Experimental results

Experiments find that Nb (at STP) has a heat capacity of 24.9 J/(mol K).
Experiments find that Sr (α, 300 K) has a heat capacity of 26.4 J/(mol K).
Experiments find that Mg2SiO4 (300 K) has a heat capacity of 118.8 J/(mol K).
Experiment gives CaMg(CO3)2 (dolomite) a heat capacity of 166.7 J/(mol K).
Experiments find that Fe2O3 (hematite, mean over the range, 288 to 372 K) has a heat capacity of 109.9 J/(mol K).
Experiment gives NaOH (298.15 K) a heat capacity of 59.53 J/(mol K).
Experiments find that Ca4Ti3O10 (298 K) has a heat capacity of 337.76 J/(mol K).
Experiment gives Cd (P63/mmc, A3) a heat capacity of 26.32 J/(mol K).
Experiments find that KCN (mean over 25-72 C, 298 to 345 K) has a heat capacity of 65.1 J/(mol K).
Experiment gives Ba (bcc, 298 K) a heat capacity of 28 J/(mol K).
Experiments find that Zn has a heat capacity of 25.8 J/(mol K).
Experiments find that PrBr3 (298.15 K) has a heat capacity of 101.7 J/(mol K).
Experiments find that LaCrO3 (300 K) has a heat capacity of 115.3 J/(mol K).
Experiments find that Cd (P63/mmc, hcp, 293 K) has a heat capacity of 25.87 J/(mol K).
Experiment gives Si (at 273 or 293 K) a heat capacity of 20.7 J/(mol K).
Experiment gives SiO2 (crII, 298.15 K) a heat capacity of 44.602 J/(mol K).